Reported measurements

In the laboratory, RbI (at 589 nm, 298 K) shows a refractive index of 1.647.

In the laboratory, Al7(BO3)(SiO4)3O3 (at 589 nm, dumortierite, least principal value) shows a refractive index of 1.678.